HgS (at 1060 nm, in the basal plane, 293 K) by measurement -> refractive index 2.7
ZnSO4 (at 589 nm, zincosite) by measurement -> refractive index 1.669
Cs2Mg(SO4)2(H2O)6 (at 486.1 nm, monoclinic Tutton's salt, middle principal value) by measurement -> refractive index 1.4912
SiO2 (amorphous, film, at 632.8 nm, deposited) by measurement -> refractive index 1.43